## CuSbS2 (optical absorption, 4 K)
Measured results
smallest direct gap: 1.69 eV

## SnS (film, orthorhombic, chemical bath deposited)
Measured results
smallest direct gap: 1.38 eV